Sr0.975Eu0.025Bi2Ta2O9 (ceramic, intrinsic region, for O, 573 to 973 K) | lab-measured | activation energy of ionic conduction 0.77 eV
LiHf2(PO4)3 (NASICON, approximate value shared by large-window NASICON phases, for Li) | lab-measured | activation energy of ionic conduction 0.33 eV
NaCo2As3O10 (P21/m, for Na) | lab-measured | activation energy of ionic conduction 0.48 eV
AgBr (lower temperature range, probably extrinsic, for Ag, 448 to 573 K) | lab-measured | activation energy of ionic conduction 0.82 eV
NaCl (intrinsic, from conductivity times T, extrinsic part subtracted, for Na) | lab-measured | activation energy of ionic conduction 1.8613 eV
HSbO3(H2O)0.6 (cubic, hydrate, about 60% relative water pressure, for H) | lab-measured | activation energy of ionic conduction 0.39 eV
TlCl (508 to 603 K) | lab-measured | activation energy of ionic conduction 0.76 eV
LiBH4 (P63mc, hexagonal (high-temperature), for Li) | lab-measured | activation energy of ionic conduction 0.53 eV
K0.93Bi1.07F4.14 (for F) | lab-measured | activation energy of ionic conduction 0.28 eV
(ZrO2)0.92(Y2O3)0.08 (ceramic, cubic, grain (bulk) part, undoped, for O) | lab-measured | activation energy of ionic conduction 1.14 eV
LiI (Fm-3m, NaCl structure, 523 to 623 K) | lab-measured | activation energy of ionic conduction 0.92 eV
SiO2 (quartz, extrinsic, along c) | lab-measured | activation energy of ionic conduction 1.81 eV
La0.58Li0.26TiO3 (perovskite-related, bulk (grain interior), approximate value, for Li) | lab-measured | activation energy of ionic conduction 0.3 eV
Li3.833Sn0.833As0.166S4 (thio-LISICON analogue, for Li) | lab-measured | activation energy of ionic conduction 0.21 eV
Ce0.8Sm0.16Sr0.03Ba0.01O1.88 (ceramic, total conductivity in air, oxygen content nominal, for O, 623 to 873 K) | lab-measured | activation energy of ionic conduction 0.88 eV
NaAl11O17 (β-Al2O3, approximate value, for Na) | lab-measured | activation energy of ionic conduction 0.2 eV